Reported measurements

CaMgSi2O6 (diopside, oxygen fugacity 1e-7 to 1e-11 Pa, for Li, along perpendicular to [010]) | experimental | diffusion prefactor D0 290 cm²/s